Q: What refractive index has been measured for SiO2 (amorphous, at 10600 nm, 298 K)?
A: 2.2.

Task: give the experimental result for CeO2 (film).
Answer: refractive index 2.2

Task: give the experimental result for SiO (film, at 550 nm, fast evaporation at low pressure).
Answer: refractive index 2

Q: What refractive index has been measured for BaTiO3 (at 514.5 nm, tetragonal, in the basal plane)?
A: 2.5.

Q: What refractive index has been measured for BeAl2O4 (Pnma, at 589 nm, chrysoberyl, middle principal value)?
A: 1.7.

Q: What refractive index has been measured for YbF3 (film, at 600 nm, electron-beam evaporated)?
A: 1.5.

Q: What refractive index has been measured for Fe (at 410 nm, 298 K)?
A: 1.9.

Task: give the experimental result for Na2CaPO4F (at 589 nm, nacaphite, least principal value).
Answer: refractive index 1.5

Task: give the experimental result for H2O (ice, visible light, in the basal plane).
Answer: refractive index 1.3

Q: What refractive index has been measured for CsI (at 5000 nm)?
A: 1.7.

Task: give the experimental result for Na2Al12O19 (at 589 nm, along c).
Answer: refractive index 1.6

Task: give the experimental result for BaAl12O19 (at 589 nm, along c).
Answer: refractive index 1.7

Task: give the experimental result for RbTiOAsO4 (at 532 nm, least principal value, 293 K).
Answer: refractive index 1.8

Task: give the experimental result for Na3PO4(H2O)8 (at 589 nm, least principal value).
Answer: refractive index 1.5

Task: give the experimental result for HIO3 (at 1500 nm, α, greatest principal value, 293 K).
Answer: refractive index 1.9

Q: What refractive index has been measured for (NH4)MgPO4(H2O)6 (at 589 nm, struvite, least principal value, 298 K)?
A: 1.5.

Task: give the experimental result for SiO2 (quartz, approximate reading, cat's-eye gem).
Answer: refractive index 1.6

Q: What refractive index has been measured for ZrSiO4 (I41/amd, at 589 nm, zircon, high (undamaged) zircon, in the basal plane)?
A: 1.9.

Q: What refractive index has been measured for Mg5(CO3)4(OH)2(H2O)4 (at 589 nm, hydromagnesite)?
A: 1.5.

Task: give the experimental result for CaZrSi2O7 (C2, at 589 nm, gittinsite, least principal value).
Answer: refractive index 1.7

Q: What refractive index has been measured for Ca2SiO4 (at 589 nm, larnite, middle principal value)?
A: 1.7.

Q: What refractive index has been measured for LaCl3 (at 335 nm)?
A: 1.9.

Task: give the experimental result for CaCl2 (at 589 nm, hydrophilite, least principal value).
Answer: refractive index 1.6

Q: What refractive index has been measured for As2S3 (amorphous, infrared)?
A: 2.4.

Task: give the experimental result for Al2O3 (at 435.8 nm, ruby, Cr-doped (ruby), along c, 295 K).
Answer: refractive index 1.8

Q: What refractive index has been measured for NH4Cl (at 686 nm, α, CsCl type)?
A: 1.6.

Q: What refractive index has been measured for Ge (at 7000 nm)?
A: 4.

Q: What refractive index has been measured for BaMn2FeO(Si2O7)(OH) (at 589 nm, orthoericssonite, natural, Japan, least principal value)?
A: 1.8.

Q: What refractive index has been measured for NH4Pr(SeO4)2 (at 589 nm, least principal value)?
A: 1.7.

Q: What refractive index has been measured for BaB2O4 (at 532 nm, β, along c)?
A: 1.6.

Q: What refractive index has been measured for SiC (at 589 nm, greatest principal value)?
A: 2.7.

Task: give the experimental result for Al2Si2O5(OH)4 (at 589 nm, kaolinite).
Answer: refractive index 1.6